formula & method & linear thermal expansion coefficient [10⁻⁶/K] \\
\hline
AlN (polycrystal) & experiment & 4.6 \\
Pd (face-centered cubic, 273 K) & experiment & 11.67 \\
Ti (α, 293 to 673 K) & experiment & 9.7 \\
BeAl2O4 (alexandrite, Cr3+-doped laser crystal, along b) & experiment & 6 \\
V2O5 (orthorhombic, along b, 298 to 873 K) & experiment & 55.4 \\
GeO2 (P42/mnm, tetragonal, in the basal plane, 300 K) & experiment & 7.01 \\
SiO2 (amorphous, film, thermally grown) & experiment & 0.5 \\
Ag (273 to 373 K) & experiment & 19.68 \\